DyMn2O5 (298 K) by measurement -> unit cell a = 7.34 Å